Values from experiment

MnB2 (per Mn atom, corrected for Mn3B4 impurity) was studied experimentally, and its saturation moment per atom equals 0.19 μB.

La0.31Fe0.69 (amorphous, density assumed from weighted elemental densities, 4.2 K) was studied experimentally, and its saturation moment per atom equals 0.939 μB.

Nd0.5Gd1.5Fe16CoN2.9 (R-3m, powder, Th2Zn17 type, 300 K) was studied experimentally, and its saturation moment per atom equals 1.522 μB.

As measured, Co0.3Zn0.7Fe2O4 (extrapolated to 0 K and infinite field, 0 K) is found to have a saturation moment per atom of 0.7 μB.

YCo10.4V1.6 (I4/mmm, ThMn12 type, 77 K) was studied experimentally, and its saturation moment per atom equals 0.758 μB.

Co2ScSn (at 4.2 or 5 K) was studied experimentally, and its saturation moment per atom equals 0.255 μB.

As measured, Mn2SnO4 (Fd-3m, spinel) is found to have a saturation moment per atom of 0.0543 μB.

As measured, NiFe1.25Al0.75O4 (Fd-3m, spinel, slowly cooled, 0 K) is found to have a saturation moment per atom of 0.0543 μB.

BiMnO3 (film, on Pt/TiO2/SiO2/Si, 5 K) was studied experimentally, and its saturation moment per atom equals 0.55 μB.

CoFe2O4 (Fd-3m, spinel, 10 K) was studied experimentally, and its saturation moment per atom equals 0.4777 μB.

URhGe was studied experimentally, and its saturation moment per atom equals 0.107 μB.

As measured, Cr0.3Ni0.7Fe2O4 (from saturation magnetisation at 10 K, 10 K) is found to have a saturation moment per atom of 0.313 μB.

As measured, SmNi3FeB is found to have a saturation moment per atom of 0.183 μB.

As measured, Co2MnGe (Fm-3m, film, L2_1 Heusler, 5 K) is found to have a saturation moment per atom of 1.25 μB.

As measured, Pr2Co15Fe2 (293 K) is found to have a saturation moment per atom of 1.62 μB.

Ni0.8Zn0.2Fe2O4 (Fd-3m, spinel) was studied experimentally, and its saturation moment per atom equals 0.543 μB.

As measured, Sm3Fe5O12 (Ia-3d, garnet, 0 K) is found to have a saturation moment per atom of 0.273 μB.

Fe3P was studied experimentally, and its saturation moment per atom equals 1.38 μB.

BaNiFe17O27 (W-type hexagonal ferrite, 0 K) was studied experimentally, and its saturation moment per atom equals 0.485 μB.

Ni was studied experimentally, and its saturation moment per atom equals 0.615 μB.

As measured, Ni0.9122Si0.0878 (solid solution, from saturation magnetisation at 0 K, 0 K) is found to have a saturation moment per atom of 0.28 μB.

TmNi4B (at 9 T, 1.5 K) was studied experimentally, and its saturation moment per atom equals 0.75 μB.

As measured, GdFe5 (P6/mmm, CaCu5 type) is found to have a saturation moment per atom of 0.833 μB.

Li0.5Fe1.25Cr1.25O4 (spinel) was studied experimentally, and its saturation moment per atom equals 0.0871 μB.

As measured, Ni3Co (extrapolated to 0 K and infinite field, 0 K) is found to have a saturation moment per atom of 0.9 μB.

As measured, Er0.4Pr1.6Co13Fe4 (R-3m, Th2Zn17 type, 4.2 K) is found to have a saturation moment per atom of 1.587 μB.

Co2NbSn was studied experimentally, and its saturation moment per atom equals 0.172 μB.

As measured, Er (ferromagnetic moment near 0 K, along 30 deg to c) is found to have a saturation moment per atom of 9.1 μB.

CoFe0.6Ga1.4O4 (spinel, quenched) was studied experimentally, and its saturation moment per atom equals 0.286 μB.

MnCr2S3.9Se0.1 (Fd-3m, spinel, extrapolated to zero field, 1.5 K) was studied experimentally, and its saturation moment per atom equals 0.234 μB.

As measured, CuFe2O4 (film, cubic spinel, as-sputtered in Ar, nanocrystalline, 298 K) is found to have a saturation moment per atom of 0.3 μB.

MnAs (extrapolated to 50 at.% As and 0 K, 0 K) was studied experimentally, and its saturation moment per atom equals 1.7 μB.